Laboratory data

- ThO2 (thorianite, 293 K): shear modulus (experimental) 83 GPa
- Al (representative value): shear modulus (experimental) 25.5 GPa
- NaAlSiO4 (nepheline, natural mineral, Southeast Tuva): shear modulus (experimental) 28.2 GPa
- Na (Im-3m, bcc): shear modulus (experimental) 2.52 GPa
- CaMg(CO3)2 (trigonal, Hill average from measured single-crystal stiffnesses, 298 K): shear modulus (experimental) 45.72 GPa
- SiO2 (amorphous, fused quartz fibre): shear modulus (experimental) 30 GPa
- Sm0.58Y0.42S (Fm-3m, NaCl type, along [110]): shear modulus (experimental) 49.76 GPa
- Tb (hcp): shear modulus (experimental) 22.1 GPa
- Mo (cubic, 298 K): shear modulus (experimental) 124.4 GPa
- LiF (Fm-3m, rock salt, adiabatic, Hill average from single-crystal constants, 298 K): shear modulus (experimental) 48.98 GPa
- SiO2 (low quartz): shear modulus (experimental) 44.1 GPa
- Si (derived from stiffness constants, along [111]): shear modulus (experimental) 57.5 GPa
- Au (Fm-3m, fcc): shear modulus (experimental) 28.2 GPa
- Sn (polycrystal): shear modulus (experimental) 16.67 GPa
- CaB2Si2O8 (danburite, isotropic aggregate value, 298 K): shear modulus (experimental) 64.2 GPa
- SiO2 (α-cristobalite, Voigt-Reuss-Hill average, 298 K): shear modulus (experimental) 39.1 GPa